composition & method & bond length [Å] \\
\hline
ZrO2 (P21/c, baddeleyite, shortest of seven unequal bonds, for Zr-O) & experiment & 2.1 \\
PbLu3Nb6Cl15O6 (mean, apical (outer) Cl ligand, for Nb-Cl) & experiment & 2.6 \\
CaLu2O4 (Pnma, CaFe2O4 type, for Ca-O) & experiment & 2.4 \\
NiP (within P-P pairs, for P-P) & experiment & 2.4 \\
TlBr (Pm-3m, CsCl type, for Tl-Br) & experiment & 3.4 \\
CaHPO4 (average P-O bond length, for P-O) & experiment & 1.5 \\
Fe2Si2O6 (P21/c, primitive clinopyroxene (clinoferrosilite), mean of 4, SiB site, for Si-O) & experiment & 1.6 \\
Nb3Al (Pm-3n, A15, for Nb-Nb) & experiment & 2.6 \\
HfS3 (P21/m, ZrSe3 type, variant A, chalcogen-chalcogen pair, for S-S) & experiment & 2.1 \\
NbI4 (metal-metal distance within pair, paired phase, for Nb-Nb) & experiment & 3.3 \\
NaN3 (R-3m, β, for Na-N) & experiment & 2.5 \\
CaCO3 (Pnma, aragonite, Ca coordinated by nine O, for Ca-O) & experiment & 2.5 \\